{"formula": "Zn (293 K)", "source": "experimental", "linear thermal expansion coefficient [10⁻⁶/K]": 30.6}
{"formula": "NbBe12 (mean, 80-600 F, 300 to 589 K)", "source": "experimental", "linear thermal expansion coefficient [10⁻⁶/K]": 12.1}
{"formula": "MgAl2O4 (Fd-3m, spinel, 293 to 1473 K)", "source": "experimental", "linear thermal expansion coefficient [10⁻⁶/K]": 8.83}
{"formula": "Gd3Ga5O12 (Ia-3d, garnet)", "source": "experimental", "linear thermal expansion coefficient [10⁻⁶/K]": 9.03}